As measured, Y2PrFe5O12 (Ia-3d, garnet) is found to have a unit cell of a = 12.48 Å.
Cr3GeN (P-421m, tetragonal) was studied experimentally, and its unit cell equals a = 5.38 Å, c = 4.01 Å.
FeWO4 (ferberite (wolframite type)) was studied experimentally, and its unit cell equals a = 4.73 Å, b = 5.71 Å, c = 4.96 Å.
Nd2O2SO4 (powder, orthorhombic) was studied experimentally, and its unit cell equals a = 4.22 Å.
Ca(NO3)2(H2O)4 (nitrocalcite) was studied experimentally, and its unit cell equals a = 14.48 Å, b = 9.16 Å, c = 6.29 Å.
TbGaO3 (orthorhombic perovskite-like) was studied experimentally, and its unit cell equals a = 5.31 Å, b = 5.53 Å, c = 7.58 Å.
As measured, BaGeOS2 (orthorhombic) is found to have a unit cell of a = 4.84 Å.
Fe21W2C6 (Fm-3m, Cr23C6 type) was studied experimentally, and its unit cell equals a = 10.54 Å.
ZnMn2O4 (ceramic, tetragonally distorted spinel, face-centred spinel-type cell) was studied experimentally, and its unit cell equals a = 8.09 Å, c = 9.25 Å.
As measured, HoCr3S6 (orthorhombic) is found to have a unit cell of c = 10.5 Å.
ZnMn2O4 (tetragonally distorted spinel, face-centred pseudo-cubic cell, 1073 K) was studied experimentally, and its unit cell equals a = 8.1 Å, c = 9.35 Å.
MgMnSi2O6 (kanoite) was studied experimentally, and its unit cell equals a = 9.74 Å, b = 8.94 Å, c = 5.26 Å.
LaRh3B2 (P6/mmm, CeCo3B2 type) was studied experimentally, and its unit cell equals a = 5.48 Å, c = 3.14 Å.
AlN (ceramic, after sintering at 5.0 GPa, 1700 C; residual compression) was studied experimentally, and its unit cell equals a = 3.11 Å, c = 4.97 Å.
HgBa2Ca3Cu4O10 (Hg-1234) was studied experimentally, and its unit cell equals a = 3.85 Å, c = 18.97 Å.
As measured, NaGe (monoclinic) is found to have a unit cell of a = 12.33 Å, b = 6.7 Å, c = 11.42 Å.
Ti3SiC2 (312 MAX phase) was studied experimentally, and its unit cell equals a = 3.07 Å, c = 17.67 Å.
As measured, ZnLa6Ge2S14 is found to have a unit cell of c = 5.83 Å.
As measured, CuCe3SiS7 (hexagonal) is found to have a unit cell of a = 10.19 Å.
CuCl2 (tolbachite) was studied experimentally, and its unit cell equals a = 6.9 Å, b = 3.3 Å, c = 6.82 Å.
As measured, Ce0.91Sm0.09O1.955 (Fm-3m, powder, fluorite) is found to have a unit cell of a = 5.42 Å.
Mg3B7O13Cl (boracite, orthorhombic (below 265 C)) was studied experimentally, and its unit cell equals a = 8.54 Å, b = 8.54 Å, c = 12.07 Å.
Ca2Si (orthorhombic, 300 K) was studied experimentally, and its unit cell equals a = 7.69 Å, b = 4.82 Å, c = 9.04 Å.
As measured, Ca2SiS4 (orthorhombic) is found to have a unit cell of b = 8.18 Å.
LaFe0.94Co0.06AsO (P4/nmm, ZrCuSiAs type) was studied experimentally, and its unit cell equals a = 4.04 Å, c = 8.72 Å.
Sr(Cd0.5Re0.5)O3 (orthorhombic) was studied experimentally, and its unit cell equals a = 5.73 Å, b = 8.16 Å, c = 5.81 Å.
As measured, AlPO4 (P3121, α) is found to have a unit cell of a = 4.94 Å, c = 10.95 Å.
As measured, GdFeB4 (YCrB4 type, 298 K) is found to have a unit cell of c = 3.46 Å.
As measured, BaTiO3 (orthorhombic, below 5 C, two formula units per cell) is found to have a unit cell of a = 5.67 Å, b = 5.68 Å, c = 3.99 Å.
As measured, Pb10.6Cu1.8Ag0.2Sb15.3S34.5 (tintinaite) is found to have a unit cell of a = 22.3 Å, b = 34 Å, c = 4.04 Å.
As measured, Al4SO4(OH)10(H2O)5 (basaluminite, hexagonal cell, symmetry uncertain) is found to have a unit cell of a = 22.56 Å, c = 18.72 Å.
Ca3SiO5 (triclinic) was studied experimentally, and its unit cell equals a = 14.08 Å, b = 14.21 Å, c = 25.1 Å.